## Cu (polycrystal, for Sn, 1018 to 1355 K)
Lab-measured results
activation energy of diffusion: 184.4 kJ/mol

## Ag (for Fe, 992 to 1201 K)
Lab-measured results
activation energy of diffusion: 205 kJ/mol

## NiO (for Co, 1273 to 1673 K)
Lab-measured results
activation energy of diffusion: 186.31 kJ/mol

## Al (regression of combined literature data, for H)
Lab-measured results
activation energy of diffusion: 53.163 kJ/mol

## Cu (for Cu)
Lab-measured results
activation energy of diffusion: 210.9 kJ/mol

## Fe0.9087Cr0.0913 (polycrystal, α, paramagnetic, for Fe, 1050 to 1098 K)
Lab-measured results
activation energy of diffusion: 219.4 kJ/mol

## Al0.5Zn0.5 (polycrystal, for Zn, 558 to 611 K)
Lab-measured results
activation energy of diffusion: 100 kJ/mol

## Al2O3 (lattice diffusion, for Cr)
Lab-measured results
activation energy of diffusion: 306 kJ/mol